Measured properties

compound & method & static permittivity \\
\hline
BaHf0.5Ti0.5O3 (film, approximate, after 700 °C anneal, on TiN) & experiment & 90 \\
AgBr & experiment & 11 \\
NaNO2 (along b) & experiment & 4.2 \\
YDyBaCuO5 (ceramic, microwave frequency) & experiment & 14 \\
CaCO3 (R-3c, calcite, along c, 298 K) & experiment & 7.6 \\
C (Fd-3m, diamond, single-crystal CVD diamond) & experiment & 5.7 \\
SrNd0.5Ta0.5O3 (ceramic, microwave frequency) & experiment & 32 \\
Gd2O3 & experiment & 10 \\